CaMgSi2O6 (pyroxene, synthetic) | measured | monoclinic angle β 105.79 °
Sr0.98AlEu0.02Si4N7 (β, monoclinic) | measured | monoclinic angle β 111.66 °